Values from experiment

| composition | monoclinic angle β [°], measured |
|---|---|
| Mg1.8Fe0.2SiO4 (wadsleyite (β), monoclinic, hydrous, 2.4 wt% H2O, I2/m setting) | 90.153 |
| Se4S2N4(SbF6)2 (295 K) | 97.7 |